Ru2Sc is a metal, with no energy gap.

Ge13Lu3Ru4 is a metal (E_g = 0 eV).